compound	static permittivity (measured)
PbS (galena, 77 K)	190
Mg3(VO4)2 (ceramic, microwave frequency)	9.4
InSb	17.88
CdTe (zincblende, 300 K)	10.2
BeO (ceramic, at 25 GHz, 99.5% BeO ceramic, 573 K)	6.3
CdCr2Se4 (spinel, 79 K)	10.27
BaTiO3 (ceramic, 0.5 wt% Yb additive, at 1 kHz, 300 K)	1288
BaF2 (at 1 MHz)	7.33
KF	5.5
K0.334Na0.666NbO3 (orthorhombic, at 10 kHz, pseudocubic direction, along [001], 298 K)	130
Ba2Ti9O20 (ceramic, at microwave frequencies)	40
CsH2AsO4 (clamped, along c)	34
BaTiO3 (along c)	120
Zn1.2Ti0.067Zr0.133Fe1.6O4 (α)	39
NaBr (at 2 MHz)	5.99
Ca0.4Sm0.4TiO3 (ceramic, at microwave frequency)	95
CaWO4 (I41/a, ceramic, scheelite, at microwave frequency)	8.7
Al2O3 (ceramic, at 1 MHz, 99.6% alumina)	9.9
La2O3 (at 0.5 to 1.5 MHz, 293 K)	20.8
Ca4NiNb2TiO12 (ceramic, at 4.1 GHz)	36
Al2O3 (ceramic, at 1 MHz, 298 K)	9.6
NaCl (at 10 kHz and 25 GHz, 298 K)	5.9
FeCO3 (R-3c, siderite, older method, natural crystal, in the basal plane)	7.82
Si3N4 (amorphous, film, RF sputtered film)	6.8
ZrO2 (film)	19.8
Mg4NbSbO9 (ceramic, microwave frequency)	10
SrZrO3 (ceramic)	30
Ba4Nd8.33DyTi18O54 (ceramic, at 4.8 GHz)	78.6
RbF (Fm-3m, NaCl structure, 75 K)	6.09
Sr3MgTa2O9 (perovskite)	21
Li2B4O7 (for (110)-<001> SAW cut)	9.5
SiC (298 K)	10.1